| composition | formation enthalpy [kJ/mol], lab-measured |
|---|---|
| KN3 | -1.3 |
| CaCl2 | -799.1 |
| B2S3 (298 K) | -240.6 |
| BeO (P63mc, wurtzite, 298 K) | -609.6 |
| Pb2SO5 (lanarkite, 298 K) | -1182 |
| RbO2 (CaC2 type) | -288 |
| Ti2O3 (β, 298 K) | -1520.9 |
| Ca4Al2(OH)14(H2O)12 (AFm, 298 K) | -10018 |
| Ba3N2 | -363.6 |
| Ni3Ti (298 K) | -140.16 |
| NaAlSi2O6 (C2/c, jadeite, 298 K) | -3030.9 |
| Ti2O3 (298 K) | -1536 |
| NaSb | -66.2 |
| Ca4(AlSiO4)6CO3 (meionite, 298.15 K) | -13881 |
| Na2SeO4(H2O)10 (298 K) | -4007 |
| Cu3P (relative to white phosphorus, 298 K) | -129 |
| LiCl (298 K) | -405.4 |
| Cu0.4Tl4.6Te3 (298 K) | -210.5 |
| TiO2 (298 K) | -912 |
| ZnSe (α, third-law evaluation, 298.15 K) | -175.9 |
| Nb2N (298.15 K) | -253.1 |
| MnS2 (298 K) | -223.9 |
| FeS2 (298 K) | -163 |
| Li2SO4 (298.15 K) | -1436.4 |